composition	reflectance (measured) [%]
Ag3Pb6Sb11S24 (P21/c, at 700 nm, ramdohrite, R1, lower of two polarised values)	32
MnO(OH) (at 420 nm, manganite, minimum)	18
Mn7SiO12 (at 546 nm, braunite, in air, along c)	19.9
AgBiTe2 (at 400 nm, volynskite, R1, minimum for anisotropic grain)	56.4